Values from experiment

Q: What melting point has been measured for CrOF4?
A: 55 °C.

Task: give the experimental result for MgO (magnesia).
Answer: melting point 2852 °C

Q: What melting point has been measured for HfCl4 (under its own vapour pressure, made from HfO2 containing 0.3% Zr)?
A: 434 °C.

Task: give the experimental result for Re2O7.
Answer: melting point 297.5 °C

Q: What melting point has been measured for BaSi?
A: 840 °C.

Q: What melting point has been measured for KOH (β, NaCl type)?
A: 400 °C.

Task: give the experimental result for Rb2O2 (cubic).
Answer: melting point 570 °C

Task: give the experimental result for Y.
Answer: melting point 1515 °C

Q: What melting point has been measured for W (Im-3m, bcc)?
A: 3400 °C.

Task: give the experimental result for Cr.
Answer: melting point 1915 °C

Task: give the experimental result for P4S3.
Answer: melting point 168 °C

Q: What melting point has been measured for YFeO3?
A: 1700 °C.